Experimental results

[measured] Sn (I41/amd, powder, βSn, solidified from Ni-P-Sn melt, 0.7 at.% Ni): unit cell = a = 5.831 Å, c = 3.181 Å
[measured] TaN (cubic): unit cell = a = 4.33 Å
[measured] Ca2ZnSi2O7 (P-421m, hardystonite): unit cell = a = 7.828 Å, c = 5.014 Å
[measured] CsCuCl3 (α, hexagonal perovskite, 430 K): unit cell = a = 7.212 Å, c = 6.141 Å
[measured] MgB2 (P6/mmm, AlB2 type, 298 K): unit cell = a = 3.086 Å, c = 3.524 Å
[measured] Na11.08Sn2SbS12 (tetragonal, 280 K): unit cell = a = 13.797 Å, c = 27.503 Å
[measured] La0.7Sr0.2Na0.1MnO3 (R-3c, ceramic, rhombohedral perovskite, 298 K): unit cell = a = 5.486 Å, c = 13.342 Å
[measured] Bi2Nd0.5Ca2.5Cu2O8 (ceramic, 2212, sintered in O2, oxygen content not determined): unit cell = a = 5.403 Å, b = 5.403 Å, c = 29.87 Å
[measured] Pb5Sb4S11 (boulangerite, Pnam setting): unit cell = a = 23.49 Å, b = 21.245 Å, c = 4.02 Å
[measured] Mg0.5Zr2(PO4)3 (monoclinic, 298 K): unit cell = a = 12.422 Å, b = 8.902 Å, c = 8.822 Å
[measured] Dy6Ge2.5S14 (P63, Al3.33Ce6S14 type, subcell; a larger supercell exists): unit cell = a = 9.73 Å, c = 5.82 Å
[measured] NiCoFeCrMn (Fm-3m, fcc): unit cell = a = 3.612 Å
[measured] Sb2S0.6Se2.4 (powder): unit cell = a = 11.64 Å, b = 3.98 Å, c = 11.49 Å
[measured] Mg(UO2)2(PO4)2(H2O)10 (saleeite): unit cell = a = 6.951 Å, b = 19.947 Å, c = 9.896 Å
[measured] Ce0.90Hf0.10O2 (Fm-3m, powder, fluorite): unit cell = a = 5.388 Å
[measured] As2V4O13 (triclinic cell): unit cell = a = 4.944 Å, b = 4.99 Å, c = 8.816 Å
[measured] CaNiBN (tetragonal): unit cell = c = 7.638 Å
[measured] KAl3(OH)6(SO4)2 (alunite): unit cell = a = 6.97 Å, c = 17.38 Å
[measured] (NH4)2SeS2O6 (monoclinic): unit cell = a = 6.74 Å, b = 8.98 Å, c = 14 Å
[measured] Ne (Fm-3m, fcc, 20 K): unit cell = a = 4.53 Å
[measured] Ca2MnO3.9F0.1 (I4/mmm, powder, K2NiF4 type, along c, 298 K): unit cell = c = 12.04 Å
[measured] N (Pa-3, α, below -237.6 °C): unit cell = a = 5.661 Å
[measured] Zn5In2S8 (hexagonal): unit cell = a = 3.85 Å
[measured] SrFeO3 (film, perovskite, possibly oxygen-deficient): unit cell = a = 3.86 Å
[measured] SmF3 (β-YF3 type): unit cell = a = 6.672 Å, b = 7.059 Å, c = 4.404 Å
[measured] SmOF (PbCl2 type, metastable, made at high pressure): unit cell = a = 3.76 Å, b = 6.25 Å, c = 6.88 Å
[measured] Th (α, fcc, 298 K): unit cell = a = 5.086 Å
[measured] Co3W3C (Fd-3m, E9_3): unit cell = a = 11.08 Å
[measured] LaRu3Si2 (hexagonal LaRu3Si2 type): unit cell = a = 5.676 Å, c = 7.12 Å
[measured] Li1.33Ti1.67O4 (Fd-3m, spinel): unit cell = a = 8.36 Å
[measured] Tl6As15S25 (imhofite): unit cell = a = 8.755 Å, b = 24.425 Å, c = 5.739 Å
[measured] Tm (α, hP2, 298 K): unit cell = c = 5.554 Å